{"formula": "SiC (ceramic, hot-pressed with AlN sintering aid)", "source": "measured", "bulk modulus [GPa]": 226.5}
{"formula": "NiTe", "source": "measured", "bulk modulus [GPa]": 103}
{"formula": "V (cubic, from single-crystal elastic constants, 293 K)", "source": "measured", "bulk modulus [GPa]": 154.3}
{"formula": "Fe3Al2Si3O12 (almandine)", "source": "measured", "bulk modulus [GPa]": 177.9}
{"formula": "C (Fd-3m, diamond, 298 K)", "source": "measured", "bulk modulus [GPa]": 443}
{"formula": "PbTe", "source": "measured", "bulk modulus [GPa]": 39.8}
{"formula": "Zn (298 K)", "source": "measured", "bulk modulus [GPa]": 64.8}
{"formula": "Ni80P20 (amorphous, 293 K)", "source": "measured", "bulk modulus [GPa]": 161}
{"formula": "LiF (polycrystal, cubic, polycrystal average from single-crystal data, 293 K)", "source": "measured", "bulk modulus [GPa]": 67}
{"formula": "Mg2GeO4 (spinel, adiabatic, 298 K)", "source": "measured", "bulk modulus [GPa]": 179}
{"formula": "Dy (P63/mmc, hcp)", "source": "measured", "bulk modulus [GPa]": 38.42}
{"formula": "CaF2 (Pnma, α-PbCl2 type, high-pressure phase, extrapolated to zero pressure)", "source": "measured", "bulk modulus [GPa]": 74}
{"formula": "Fe2SiO4 (fayalite, adiabatic)", "source": "measured", "bulk modulus [GPa]": 128}
{"formula": "YBa2Cu3O7 (adiabatic; optimal oxygen content, O7-δ)", "source": "measured", "bulk modulus [GPa]": 125}
{"formula": "NaBSi3O8 (reedmergnerite, pressure derivative fixed at 4, 298 K)", "source": "measured", "bulk modulus [GPa]": 68.7}
{"formula": "Na2Mg3Al2Si8O22(OH)2 (glaucophane)", "source": "measured", "bulk modulus [GPa]": 96}